Some typical values of the band gap are 0 eV for Hg₄K and 0.7 eV for Hg₅In₂Te₈.